| Compound | Band gap (eV) |
|---|---|
| FeNbO₄ | 2.05 |
| TlFeSe₂ | 0.68 |